{"formula": "Cs2SnBr6 (Fm-3m, K2PtCl6 type)", "source": "measured", "unit cell": "a = 10.77 Å"}
{"formula": "Li2Ge2Sb2Te6 (cubic)", "source": "measured", "unit cell": "a = 6.054 Å"}
{"formula": "KInF4", "source": "measured", "unit cell": "a = 7.93 Å, b = 7.76 Å, c = 12.57 Å"}
{"formula": "AgGa0.2In0.8Se2 (chalcopyrite)", "source": "measured", "unit cell": "a = 6.076 Å, c = 11.533 Å"}
{"formula": "Th7Se12 (hexagonal)", "source": "measured", "unit cell": "a = 11.56 Å"}
{"formula": "Tl (Im-3m, bcc (W type), phase stable above 230 C)", "source": "measured", "unit cell": "a = 3.879 Å"}
{"formula": "Na2Se (Fm-3m, antifluorite)", "source": "measured", "unit cell": "a = 6.809 Å"}
{"formula": "K2MgF4 (I4/mmm, K2NiF4 type)", "source": "measured", "unit cell": "a = 3.995 Å"}
{"formula": "GeSe0.95Te0.05 (cubic, 898 K)", "source": "measured", "unit cell": "a = 5.74 Å"}
{"formula": "PbTa2O6 (orthorhombic)", "source": "measured", "unit cell": "a = 17.68 Å, b = 17.72 Å"}
{"formula": "Rb2VF6 (P-3m1, trigonal K2GeF6 type)", "source": "measured", "unit cell": "a = 5.88 Å, c = 4.78 Å"}
{"formula": "LiAlO2 (tetragonal)", "source": "measured", "unit cell": "a = 5.17 Å, c = 6.261 Å"}
{"formula": "NaV3(PO4)3", "source": "measured", "unit cell": "a = 10.488 Å, b = 13.213 Å, c = 6.455 Å"}
{"formula": "Tl2O3.08 (Ia-3, bixbyite, thallium-deficient)", "source": "measured", "unit cell": "a = 10.534 Å"}
{"formula": "RbCr(SO4)2(H2O)12 (Pa-3, alum)", "source": "measured", "unit cell": "a = 12.279 Å"}
{"formula": "K2CrO4 (tarapacaite, Pmcn setting)", "source": "measured", "unit cell": "a = 5.92 Å, c = 7.61 Å"}
{"formula": "OsO4 (I12/a1 setting, transformed from C12/c)", "source": "measured", "unit cell": "a = 8.632 Å, b = 4.515 Å, c = 9.488 Å"}
{"formula": "Ga2O3 (R-3c, corundum type)", "source": "measured", "unit cell": "a = 4.98 Å, c = 13.49 Å"}
{"formula": "CoGe (monoclinic CoGe type)", "source": "measured", "unit cell": "b = 3.807 Å, c = 4.945 Å"}
{"formula": "GaN (hexagonal)", "source": "measured", "unit cell": "a = 3.189 Å, c = 5.186 Å"}
{"formula": "La1.87Ba0.13CuO4 (P42/ncm, low-temperature tetragonal (LTT), 30 K)", "source": "measured", "unit cell": "a = 5.346 Å, c = 13.232 Å"}
{"formula": "UO2MoO4(H2O)4 (umohoite)", "source": "measured", "unit cell": "a = 6.32 Å, b = 7.5 Å, c = 57.8 Å"}
{"formula": "SrSbF5", "source": "measured", "unit cell": "a = 4.378 Å, b = 8.853 Å, c = 11.233 Å"}
{"formula": "WSi2 (C20)", "source": "measured", "unit cell": "a = 3.22 Å, c = 7.9 Å"}
{"formula": "CuBr (P63mc, wurtzite, listed as 300 K, but phase stable only at 658-743 K)", "source": "measured", "unit cell": "a = 4.06 Å, c = 6.66 Å"}
{"formula": "PbCrO4 (crocoite)", "source": "measured", "unit cell": "a = 7.108 Å"}
{"formula": "LaGe (FeB type)", "source": "measured", "unit cell": "a = 8.45 Å, b = 4.13 Å, c = 6.1 Å"}
{"formula": "BaTiO3 (P4mm, powder, tetragonal perovskite, 600 nm particles, molten-salt synthesis at 950 C)", "source": "measured", "unit cell": "a = 3.996 Å, c = 4.023 Å"}
{"formula": "BaSrFeReO6 (cubic double perovskite)", "source": "measured", "unit cell": "a = 7.95 Å"}
{"formula": "MnF2 (tetragonal cell)", "source": "measured", "unit cell": "a = 4.87 Å, c = 3.31 Å"}
{"formula": "CaAl2Si4O12(H2O)2 (wairakite)", "source": "measured", "unit cell": "a = 13.69 Å, b = 13.68 Å, c = 13.56 Å"}
{"formula": "Ce6Ga3.33S14 (Ce6Al3.33S14 type)", "source": "measured", "unit cell": "a = 10.03 Å, c = 6.08 Å"}